Measured properties

composition	Néel temperature (measured) [K]
NiO (Fm-3m, NaCl type)	530
(NH4)2MnF5	5.8
FeCl3	8.8
Pr1.5Ce0.5Sr2Cu2NbO10 (Cu sublattice, slightly oxygen deficient, for Cu)	200
Dy3Al5O12 (Ia-3d, garnet)	2.5
NdRhGe (Pnma, TiNiSi type)	14
Eu (cubic)	87
GdPd2Si2	18
LiMnPO4	35
UCu5Al7 (I4/mmm, ThMn12 type)	18
Cr0.977Fe0.023 (polycrystal)	278
YMnO3 (perovskite, onset of spin density wave order)	42
Er0.9Ho0.1	88
GdBa2Cu3O7 (Gd sublattice ordering, oxygen content printed as 6+delta)	2.2
Mn2O3 (Ia-3, α, bixbyite)	79
PrBa2Cu3O7 (Cu(2) sublattice)	285
Fe3Al2(SiO4)3 (almandine)	7.5
K2CoF4 (I4/mmm, K2NiF4 type)	107
BiFeO3 (perovskite, approximate)	640
HfFe6Ge6 (P6/mmm, HfFe6Ge6 type)	453
CeNiGe2 (upper of two listed transitions)	4
YFe0.6Mn0.4O3	370
UCo2Si2 (I4/mmm, ThCr2Si2 type)	90
GdBa2Cu3O7 (Gd moment ordering, oxygen-deficient O(7-delta), same for metal or insulator)	2.2
TbMnO3	42
V2O3 (approximate, coincides with metal-semiconductor transition)	170
Dy (helical order below, ferromagnetic below 85 K)	179
Rb2IrCl6 (Fm-3m)	1.8
TbMnO3 (Pnma, orthorhombic perovskite, paramagnetic to antiferromagnetic; second transition to spiral order at lower temperature)	41
EuTiO3 (Pm-3m, cubic perovskite, approximate)	5.5
Mg0.2Mn0.8WO4	10
Ba2FeWO6 (Fm-3m, polycrystal, double perovskite)	20